Values from experiment

By experiment, one obtains for PdCl2 (α, for Pd-Cl) a bond length of 2.3 Å.
By experiment, one obtains for NiP (for P-P) a bond length of 2.4 Å.
Measurements on Ti (P63/mmc, hexagonal, shorter of two neighbour distances, for Ti-Ti) yield a bond length of 2.9 Å.
Measurements on HfS3 (P21/m, ZrSe3 type, variant A, intrachain chalcogen pair, for S-S) yield a bond length of 2.1 Å.
Measurements on CrO3 (terminal (unshared) oxygen, chain structure, for Cr-O) yield a bond length of 1.6 Å.
By experiment, one obtains for Sr2MnGaO4.78F1.22 (P4/mmm, apical Mn-O, for Mn-O) a bond length of 1.9 Å.
By experiment, one obtains for Mg3V2O8 (mean M-X distance, for Mg-O) a bond length of 2.1 Å.
By experiment, one obtains for Al2Si4O10(OH)2 (P-1, pyrophyllite, one-layer triclinic, mean of octahedral distances, for Al-O) a bond length of 1.9 Å.
By experiment, one obtains for FeB (orthorhombic, for Fe-B) a bond length of 2.1 Å.
By experiment, one obtains for BaHCr2PO10(H2O) (Cr(2), non-bridging O, for Cr-O) a bond length of 1.6 Å.
By experiment, one obtains for NiCd5 (P-43m, NiCd5 type, primitive cubic gamma, Ni site has 4/5 Ni + 1/5 Cd, for Ni-Cd) a bond length of 2.7 Å.
Measurements on Co3(AsO4)2 (P21/c, shortest Co-O at Co(3) site, for Co-O) yield a bond length of 2 Å.
Measurements on K2Mg(SO4)2(H2O)6 (picromerite, mean of 7 K-O, for K-O) yield a bond length of 2.9 Å.
By experiment, one obtains for MoO2.4F0.6 (Pm-3m, ReO3 type, O site shared by O and F, for Mo-O) a bond length of 1.9 Å.
Measurements on Zr(SO4)2(H2O)4 (average over the 8-fold coordination, for Zr-O) yield a bond length of 2.2 Å.
By experiment, one obtains for Co (fcc, for Co-Co, 298 K) a bond length of 2.5 Å.
By experiment, one obtains for AgZnF3 (Pm-3m, perovskite, for Ag-F) a bond length of 2.8 Å.
Measurements on Hg(N3)2 (to terminal azide N, for Hg-N) yield a bond length of 2.1 Å.
Measurements on Sn2F3BF4 (Sn2 site, shortest of three bonds, for Sn-F) yield a bond length of 2.1 Å.
By experiment, one obtains for KMgF3 (mean metal-anion distance, for Mg-F) a bond length of 2 Å.
Measurements on S2N2 (P21/c, for S-N, 143 K) yield a bond length of 1.7 Å.
By experiment, one obtains for MgBi2O6 (trirutile, mean Bi-O distance, for Bi-O) a bond length of 2.1 Å.
By experiment, one obtains for Mg0.10Mn0.87Zn0.05Ca0.98SiO4 (Pnma, olivine, mean Si-O distance, for Si-O, 297 K) a bond length of 1.6 Å.
Measurements on ThCu2Si2 (I4/mmm, ThCr2Si2 type, for Si-Si) yield a bond length of 2.4 Å.